Values from experiment

According to lab measurements, SiO2 (α-quartz, 2p, for Si) has a core-level binding energy of 103.6 eV.

In the laboratory, AlO(OH) (boehmite, 2p, for Al) shows a core-level binding energy of 74.2 eV.

In the laboratory, Fe2O3 (O 1s, lower of two peaks, C 1s reference 285 eV, for O) shows a core-level binding energy of 530.4 eV.

According to lab measurements, Ba7Nb3.8Cr0.2MoO20.1 (hexagonal perovskite-related, 3d5/2, for Mo) has a core-level binding energy of 232.5 eV.

In the laboratory, Bi24O31Br10 (powder, 3d5/2, C 1s at 284.6 eV, nanosheets, for Br) shows a core-level binding energy of 67.9 eV.

According to lab measurements, La (4s, for La) has a core-level binding energy of 274.7 eV.

According to lab measurements, Li2Si2O5 (polycrystal, monoclinic, O 1s, bridging oxygen, lower component, recovered after crystallization at 2.5 GPa, for O) has a core-level binding energy of 531.87 eV.

According to lab measurements, C (graphite, 1s, graphitic carbon in carbon fibers, for C) has a core-level binding energy of 284.6 eV.

According to lab measurements, Nd (N3, for Nd) has a core-level binding energy of 225 eV.

According to lab measurements, Cr (2p3/2, relative to Fermi level, for Cr) has a core-level binding energy of 574.1 eV.

In the laboratory, Si (2s, from valence band top, for Si) shows a core-level binding energy of 149.7 eV.

In the laboratory, V2O4 (O 1s, average of database entries, for O) shows a core-level binding energy of 530.4 eV.

According to lab measurements, Cd (4d3/2, relative to top of filled bands, for Cd) has a core-level binding energy of 11.58 eV.

According to lab measurements, SiO2 (amorphous, film, 2p, oxide on Si, for Si) has a core-level binding energy of 103.4 eV.

According to lab measurements, Al2Si2O5(OH)4 (powder, kaolinite, 1s, referenced to adventitious C 1s 284.8 eV, for O) has a core-level binding energy of 532.2 eV.

In the laboratory, HB (hydrogen boride sheets, 1s, exfoliated sheets without long-range order, for B) shows a core-level binding energy of 187.4 eV.